Task: give the experimental result for PuO2 (Fm-3m, fluorite, 573 K).
Answer: thermal conductivity 0.0598 W/(cm K)

Q: What thermal conductivity has been measured for Bi2Te3 (doped, electrical conductivity 1000 S/cm, 298 K)?
A: 0.02 W/(cm K).